{"formula": "MgCO3 (magnesite, 298.15 K)", "source": "measured", "formation enthalpy [kJ/mol]": -1095.8}
{"formula": "MgAl2O4 (Fd-3m, spinel, 298 K)", "source": "measured", "formation enthalpy [kJ/mol]": -2300.3}
{"formula": "K2O (crIII, 298.15 K)", "source": "measured", "formation enthalpy [kJ/mol]": -361.7}
{"formula": "La9.33(SiO4)6O2 (oxyapatite, 298 K)", "source": "measured", "formation enthalpy [kJ/mol]": -14560}
{"formula": "Mo9O26", "source": "measured", "formation enthalpy [kJ/mol]": -6531}
{"formula": "FeWO4 (monoclinic)", "source": "measured", "formation enthalpy [kJ/mol]": -1188}
{"formula": "MgCO3 (trigonal)", "source": "measured", "formation enthalpy [kJ/mol]": -1096}
{"formula": "NiTi (298 K)", "source": "measured", "formation enthalpy [kJ/mol]": -66.53}
{"formula": "CuBr2 (298.15 K)", "source": "measured", "formation enthalpy [kJ/mol]": -140}
{"formula": "FeAl2O4", "source": "measured", "formation enthalpy [kJ/mol]": -1966.5}
{"formula": "SrAl2O4 (α, 298 K)", "source": "measured", "formation enthalpy [kJ/mol]": -2338.9}
{"formula": "Hg4K", "source": "measured", "formation enthalpy [kJ/mol]": -90}
{"formula": "HgF2 (298 K)", "source": "measured", "formation enthalpy [kJ/mol]": -397.7}
{"formula": "WOF4 (C2/m, 298.15 K)", "source": "measured", "formation enthalpy [kJ/mol]": -1394.4}
{"formula": "Cu3AsSe3 (298 K)", "source": "measured", "formation enthalpy [kJ/mol]": -151.5}
{"formula": "TiP (hexagonal, 298 K)", "source": "measured", "formation enthalpy [kJ/mol]": -283}
{"formula": "NiI2 (trigonal, 298 K)", "source": "measured", "formation enthalpy [kJ/mol]": -90}
{"formula": "BeBr2 (298.15 K)", "source": "measured", "formation enthalpy [kJ/mol]": -353.5}
{"formula": "GeO2 (crystal II, 298.15 K)", "source": "measured", "formation enthalpy [kJ/mol]": -580.2}
{"formula": "CuO (monoclinic, 298 K)", "source": "measured", "formation enthalpy [kJ/mol]": -155.2}
{"formula": "TiB2 (298 K)", "source": "measured", "formation enthalpy [kJ/mol]": -304.2}
{"formula": "Zn3N2 (298 K)", "source": "measured", "formation enthalpy [kJ/mol]": -22.18}
{"formula": "Mn3(PO4)2 (amorphous, 298 K)", "source": "measured", "formation enthalpy [kJ/mol]": -3076.5}
{"formula": "KAl3Si3O10(OH)2 (muscovite, ordered, 298.15 K)", "source": "measured", "formation enthalpy [kJ/mol]": -5990}